- Eu2(SO4)3(H2O)8 (monoclinic): density (lab-measured) 2.98 g/cm³
- NaAlSi5O12(H2O)3 (mordenite): density (lab-measured) 2.12 g/cm³
- Fe (at STP): density (lab-measured) 7.874 g/cm³
- SrCO3 (Pnma, strontianite, aragonite type, X-ray density): density (lab-measured) 3.81 g/cm³
- WO3 (specific gravity): density (lab-measured) 7.1369 g/cm³
- PbO (P4/nmm, red, tetragonal (litharge), 303 K): density (lab-measured) 9.35 g/cm³
- Co3B: density (lab-measured) 8.131 g/cm³
- CuSe: density (lab-measured) 6 g/cm³